As measured, Te (photon energy where absorption coefficient is 100 cm-1, in the basal plane, 298 K) is found to have an optical gap of 0.32 eV.

Ga2O3 (β, floating zone, along c) was studied experimentally, and its optical gap equals 4.52 eV.

SiC (R3m, 15R, exciton energy gap, 0 K) was studied experimentally, and its optical gap equals 2.99 eV.

Bi4NbO8Cl (Sillén–Aurivillius perovskite, n = 1) was studied experimentally, and its optical gap equals 2.4 eV.

As2Se3 (approximate) was studied experimentally, and its optical gap equals 1.9 eV.

As measured, HfSe2 (P-3m1, C6) is found to have an optical gap of 1.08 eV.

La4InSbS9 (P41212) was studied experimentally, and its optical gap equals 2.07 eV.

As measured, Sb2S3 (film, chemical bath deposited, recrystallized by N2 plasma treatment) is found to have an optical gap of 1.82 eV.

As measured, GaAs (amorphous, film, hydrogenated, RF sputtered, 40% hydrogen partial pressure, optical absorption, 298 K) is found to have an optical gap of 1.45 eV.

As measured, SrBi2O6 (PbSb2O6 type, diffuse reflectance) is found to have an optical gap of 2.0 eV.

As measured, CdS (film, chemical bath deposited, as-grown, 903 nm thick, optical transmission) is found to have an optical gap of 2.48 eV.

ZnO (film, hexagonal, Al-doped, 7 at.% Al in spray solution, microrod film, optical transmittance) was studied experimentally, and its optical gap equals 3.26 eV.